Reported measurements

formula	piezoelectric coefficient d15 (experimental) [pC/N]
LiNbO3	69